The band gap in V₂O₅ amounts to 2.24 eV.

Bi₂Fe₄O₉ possesses a band gap of 2.1 eV.